{"formula": "Pd (Fm-3m, fcc, 298.15 K)", "source": "measured", "heat capacity [J/(mol K)]": 26}
{"formula": "Li (99.95% Li, previously cooled to 85 K, 298.15 K)", "source": "measured", "heat capacity [J/(mol K)]": 25}